## SnO2 (film, 4e+20 carriers per cm³, oxygen-deficient SnOx doped with 1.4 mol% Sb, spray-deposited)
Measured results
optical gap: 4.3 eV

## ZnO (P63mc, film, wurtzite, undoped, from maximum of dα/dE, spectroscopic ellipsometry)
Measured results
optical gap: 3.3 eV